Laboratory data

[experimental] Sr2CdGe2OS6 (tetragonal): unit cell = c = 6.21 Å
[experimental] Cu4Fe5S8 (haycockite, orthorhombic): unit cell = c = 31.56 Å
[experimental] YVO4 (I41/amd, zircon type): unit cell = a = 7.12 Å, c = 6.29 Å
[experimental] Na21Mg(SO4)10Cl3 (I-43m, d'ansite): unit cell = a = 15.9 Å
[experimental] Cd2Ca (P63/mmc, MgZn2 type (C14)): unit cell = a = 5.98 Å, c = 9.64 Å
[experimental] MnWO4 (huebnerite): unit cell = a = 4.85 Å, b = 5.77 Å, c = 4.98 Å
[experimental] Sr3ZnNb2O9 (ceramic, perovskite): unit cell = a = 5.66 Å, c = 6.93 Å
[experimental] Mn2O3 (tetragonal): unit cell = a = 8.1 Å, c = 9.4 Å
[experimental] La1.9Ca1.1Cu2O6 (I4/mmm, powder): unit cell = a = 3.82 Å, c = 19.43 Å
[experimental] MoS2 (1T, metastable phase, superstructure cell): unit cell = a = 5.6 Å
[experimental] S (S18): unit cell = a = 21.15 Å, b = 11.44 Å, c = 7.58 Å
[experimental] KH (Fm-3m, B1): unit cell = a = 5.7 Å
[experimental] Ba2Ca0.5Al5Si11O32(H2O)12 (harmotome): unit cell = a = 9.88 Å, b = 14.14 Å, c = 8.69 Å
[experimental] InTlSnS4 (hexagonal): unit cell = a = 3.68 Å, c = 15.17 Å
[experimental] Er2Co7B3 (P6/mmm, 298 K): unit cell = c = 12.84 Å
[experimental] Pb2P2Se6 (monoclinic, cell setting with beta 124.35 deg): unit cell = a = 6.91 Å, b = 7.67 Å, c = 11.82 Å
[experimental] BaS (face-centered cubic): unit cell = a = 6.37 Å
[experimental] AlPO4(H2O)2 (metavariscite, monoclinic, axis setting with c shortest): unit cell = a = 8.45 Å, b = 9.52 Å, c = 5.17 Å
[experimental] Lu2Hf2O7 (Fm-3m, defect-fluorite): unit cell = a = 5.15 Å
[experimental] Nd0.8Y0.2MnO3 (polycrystal, orthorhombic perovskite, Pbnm, 300 K): unit cell = a = 5.4 Å, b = 5.85 Å, c = 7.51 Å
[experimental] Be13Ce (Fm-3c, D2_3): unit cell = a = 10.4 Å
[experimental] HfS (hexagonal): unit cell = a = 3.37 Å, c = 3.44 Å
[experimental] CaAl2Si2O7(OH)2(H2O) (lawsonite, 298 K): unit cell = a = 8.79 Å, b = 5.84 Å, c = 13.12 Å
[experimental] MgTl4(P3O9)2: unit cell = a = 7.19 Å, c = 19.55 Å
[experimental] La0.3Sr0.7Al0.65Ta0.35O3 (cubic perovskite): unit cell = a = 7.74 Å
[experimental] CrSi2 (P6222, C40 type, 298 K): unit cell = c = 6.36 Å
[experimental] Bi4(Ti0.97Mn0.03)3O12 (ceramic, orthorhombic): unit cell = a = 5.44 Å, b = 5.41 Å, c = 32.81 Å
[experimental] Ce0.95Sr0.05O1.95 (Fm-3m, fluorite): unit cell = a = 5.42 Å
[experimental] La2Si3O3N4 (P-421m): unit cell = a = 7.89 Å, c = 5.11 Å
[experimental] U2N3 (hexagonal): unit cell = a = 3.69 Å, c = 5.83 Å
[experimental] Nd (β, cI2, above 862 °C): unit cell = a = 4.13 Å
[experimental] (NH)2S6 (orthorhombic): unit cell = a = 7.39 Å, b = 7.86 Å, c = 12.83 Å